{"formula": "CdSiP2 (I-42d, chalcopyrite, pseudodirect, absorption, 300 K)", "source": "experimental", "band gap [eV]": 2.2}
{"formula": "GaN (bulk)", "source": "experimental", "band gap [eV]": 3.36}
{"formula": "Zn0.77Mg0.23O (film)", "source": "experimental", "band gap [eV]": 3.6}
{"formula": "ZnO (P63mc, wurtzite, direct, cryogenic temperature)", "source": "experimental", "band gap [eV]": 3.44}
{"formula": "InSb (approximate value)", "source": "experimental", "band gap [eV]": 0.2}
{"formula": "LaRhO3", "source": "experimental", "band gap [eV]": 1.35}
{"formula": "Bi2GaNbO7", "source": "experimental", "band gap [eV]": 2.75}
{"formula": "ZnTe (approximate)", "source": "experimental", "band gap [eV]": 2.3}